Reported measurements

By experiment, one obtains for ZnSe (F-43m, zincblende, direct, 300 K) a band gap of 2.72 eV.
Measurements on CoSbS (from high-temperature resistivity, resistivity Arrhenius fit) yield a band gap of 0.69 eV.
Measurements on Os2Si3 (approximate, from intrinsic conduction, high-temperature resistivity) yield a band gap of 2.3 eV.
By experiment, one obtains for Bi2Te3 (trigonal, indirect) a band gap of 0.16 eV.
By experiment, one obtains for AgInGeSe4 a band gap of 1.58 eV.
By experiment, one obtains for In2Te3 (298 K) a band gap of 1.0 eV.
By experiment, one obtains for Si (amorphous, film) a band gap of 1.55 eV.
By experiment, one obtains for AlSb (indirect, at or near helium temperature, optical absorption, 4 K) a band gap of 1.6 eV.
By experiment, one obtains for Al2O3 (film, photoconductivity) a band gap of 6.2 eV.
Measurements on ZnBi2O6 (approximate, n-type conducting) yield a band gap of 1.8 eV.
By experiment, one obtains for GaAs (approximate value) a band gap of 1.5 eV.
Measurements on Hg0.937Mn0.053Dy0.01Te (300 K) yield a band gap of 0.09 eV.
By experiment, one obtains for ZnSe (film, electrodeposited) a band gap of 2.7 eV.
Measurements on CdTe (F-43m, zincblende, approximate, 300 K) yield a band gap of 1.45 eV.
Measurements on CdTe (direct) yield a band gap of 1.53 eV.
By experiment, one obtains for AlP (indirect (X), 300 K) a band gap of 2.51 eV.
By experiment, one obtains for CdTe (cubic, direct) a band gap of 1.44 eV.
Measurements on Ho2O3 (cubic) yield a band gap of 5.3 eV.
By experiment, one obtains for InAs (film, vapor deposited, reflectivity, 300 K) a band gap of 0.36 eV.
By experiment, one obtains for GaN (hexagonal, 300 K) a band gap of 3.25 eV.
By experiment, one obtains for ZnO a band gap of 3.21 eV.
Measurements on GaAs (F-43m, zincblende, direct, low temperature, optical spectra) yield a band gap of 1.52 eV.
Measurements on Ir4PbSe8 (monoclinic) yield a band gap of 0.76 eV.
Measurements on FeTe2 (thermal gap) yield a band gap of 0.92 eV.
Measurements on CdTe (cubic, 298 K) yield a band gap of 1.5 eV.
By experiment, one obtains for Ga0.5In0.5P (direct, lattice-matched to GaAs, disordered alloy, approximate composition) a band gap of 1.92 eV.
By experiment, one obtains for PtS2 a band gap of 0.75 eV.
Measurements on AlN (P63mc, wurtzite, direct, 298 K) yield a band gap of 6.28 eV.
Measurements on BeAl2O4 (Pnma, chrysoberyl) yield a band gap of 9.0 eV.
By experiment, one obtains for ZnTe (bulk macrocrystals) a band gap of 2.2 eV.
Measurements on BiI3 yield a band gap of 1.67 eV.
By experiment, one obtains for SnTe (rock salt, direct, 300 K) a band gap of 0.18 eV.